K3GeS3(OH)(H2O)
Gap: 3.7 eV

calcium oxide (CaO)
Gap: 7.0 eV